Reported measurements

| formula | linear thermal expansion coefficient [10⁻⁶/K], measured |
|---|---|
| Ca0.98Mn0.87Mg0.10SiO4 (glaucochroite, Pbnm setting, along c, 298 to 1073 K) | 10.9 |
| TaBe12 (mean, 80-1200 F, 300 to 922 K) | 12.4 |
| In (400 K) | 38.5 |
| Cr0.264Fe0.736 (well-annealed, provisional values, 500 K) | 11 |
| VSi2 (P6222, C40) | 11.2 |
| SiO2 (amorphous, SRM739 fused silica, 1000 K) | 0.37 |
| Ag2Se (P212121, orthorhombic, average over axes, 295 to 373 K) | 31.8 |
| Pt (mean linear coefficient, 273 to 373 K) | 9 |
| La0.8Ca0.2MnO3 (ceramic, approximate value, dense bar) | 10 |
| Fe (polycrystal, α, mean of electrolytic and carbonyl iron samples, 273 to 773 K) | 14.4 |
| SiO2 (amorphous, fused silica, Corning 7940) | 0.56 |
| Ba8Cu5.9Ge40.1 (Pm-3n, type-I clathrate, 150 to 300 K) | 12.92 |